By experiment, one obtains for AgInS2 a band gap of 2.0 eV.

Measurements on CdTe (300 K) yield a band gap of 1.5 eV.

By experiment, one obtains for AlSb (at 0 or 4 K, 4 K) a band gap of 1.6 eV.

By experiment, one obtains for Si (near 0 K, 0 K) a band gap of 1.2 eV.

By experiment, one obtains for In0.02Ga0.98N (film, n-type, MOVPE on sapphire, photoluminescence, 298 K) a band gap of 3.3 eV.

Measurements on Si yield a band gap of 1.2 eV.

Measurements on SnO (indirect) yield a band gap of 0.5 eV.

Measurements on K2SnAs2S6 yield a band gap of 1.9 eV.

By experiment, one obtains for CdS (intrinsic) a band gap of 2.4 eV.

By experiment, one obtains for Se (0 K) a band gap of 1.8 eV.

Measurements on Ga0.49In0.51P (298 K) yield a band gap of 1.9 eV.

By experiment, one obtains for AlAs a band gap of 2.3 eV.

By experiment, one obtains for SiC (P63mc, 4H, excitonic gap, 4 K) a band gap of 3.3 eV.

By experiment, one obtains for KBr (Fm-3m) a band gap of 7.4 eV.

By experiment, one obtains for MoTe2 (2H, bulk, approximate value) a band gap of 1.0 eV.

Measurements on ZnO (undoped) yield a band gap of 3.4 eV.

Measurements on ZnS (direct, same within 0.1 eV for many polytypes) yield a band gap of 3.7 eV.

By experiment, one obtains for KBr a band gap of 7.6 eV.

By experiment, one obtains for SiC (P63mc, 4H, indirect, below 5 K) a band gap of 3.3 eV.

Measurements on Si (polycrystal, approximate value, from absorption edge) yield a band gap of 1.1 eV.

By experiment, one obtains for CuBiS2 (approximate value) a band gap of 1.6 eV.

By experiment, one obtains for La4(GeS2O2)3 (trigonal) a band gap of 3.7 eV.

By experiment, one obtains for Li2ZnGeSe4 (monoclinic) a band gap of 1.9 eV.

Measurements on Te (300 K) yield a band gap of 0.3 eV.

Measurements on InN (typical value) yield a band gap of 0.7 eV.

Measurements on AlSb (300 K) yield a band gap of 1.6 eV.

Measurements on In2O3 yield a band gap of 2.6 eV.

By experiment, one obtains for SrSi2 (P4332, SrSi2 type, thermal gap from carrier density at 180-300 K, Hall carrier density) a band gap of 0.035 eV.

By experiment, one obtains for NaI a band gap of 5.9 eV.

Measurements on GaN (average of literature experimental values, 300 K) yield a band gap of 3.4 eV.

Measurements on Tl2SnTe5 (Seebeck curve shape) yield a band gap of 0.2 eV.

Measurements on Si (diamond, 300 K) yield a band gap of 1.1 eV.